Measured properties

Q: What Curie temperature has been measured for CoS1.9Se0.1 (approximate)?
A: 94 K.

Task: give the experimental result for Er.
Answer: Curie temperature 19 K

Q: What Curie temperature has been measured for Rh2MnAl (B2, approximate, canted ferromagnet)?
A: 95 K.

Task: give the experimental result for Ba2NiReO6.
Answer: Curie temperature 18 K